Laboratory data

As measured, CaF2 (Fm-3m, fluorite, 83 K) is found to have a thermal conductivity of 39 W/(m K).
As measured, Au (99.999%, annealed, 100 K) is found to have a thermal conductivity of 310 W/(m K).
V (294 K) was studied experimentally, and its thermal conductivity equals 35 W/(m K).
Mo (smoothed by polynomial fit, 200 K) was studied experimentally, and its thermal conductivity equals 143 W/(m K).
Yb0.1Co4Sb12 (2e+20 carriers per cm³, skutterudite, nominal composition, measured void occupancy 7.6%) was studied experimentally, and its thermal conductivity equals 4 W/(m K).
SiO2 (quartz, in the basal plane, 422 K) was studied experimentally, and its thermal conductivity equals 4 W/(m K).
As measured, Pb is found to have a thermal conductivity of 37 W/(m K).
As measured, Ba8Ga16Ge30 (clathrate, lattice part, 298 K) is found to have a thermal conductivity of 1 W/(m K).
Al2O3 (ceramic, hexagonal, 1400 K) was studied experimentally, and its thermal conductivity equals 5.8 W/(m K).
As measured, Mo0.969Nb0.031 (3 wt% Nb, 293 K) is found to have a thermal conductivity of 160 W/(m K).
CaSiO3 (wollastonite, average over directions, 317.2 to 397.2 K) was studied experimentally, and its thermal conductivity equals 2.6 W/(m K).
U3Si (ε, tetragonal, 338 K) was studied experimentally, and its thermal conductivity equals 18 W/(m K).
As measured, Te (in the basal plane) is found to have a thermal conductivity of 2 W/(m K).
As measured, CaCO3 (R-3c, calcite) is found to have a thermal conductivity of 3.6 W/(m K).
TiN (Fm-3m, rock-salt) was studied experimentally, and its thermal conductivity equals 29 W/(m K).
As measured, (Nd0.2Sm0.2Eu0.2Y0.2Yb0.2)4Al2O9 (cuspidine, 298 K) is found to have a thermal conductivity of 1.5 W/(m K).